{"formula": "Fe1.6Mo6S8 (triclinic)", "source": "measured", "unit cell": "a = 6.46 Å, b = 6.47 Å, c = 6.5 Å"}
{"formula": "Cr5Ge3 (I4/mcm, D8_m (W5Si3 type))", "source": "measured", "unit cell": "a = 9.41 Å, c = 4.78 Å"}